Values from experiment

CaS (Fm-3m, rock salt) was studied experimentally, and its static permittivity equals 9.3.

Bi3.25La0.75Ti3O12 (at 1 MHz, polymeric precursor method) was studied experimentally, and its static permittivity equals 148.

Pb0.45Ca0.55Fe0.475Nb0.475Sn0.05O3 (ceramic, at microwave frequency) was studied experimentally, and its static permittivity equals 86.

As measured, TiO2 (film, anatase, annealed at 600 C in oxygen, minor rutile, MOD film on Si) is found to have a static permittivity of 24.